The valence and conduction bands of Sm4GaSbS9 are separated by 2.23 eV.

Take the band gap of Al0.2Ga0.8Sb to be about 0.94 eV.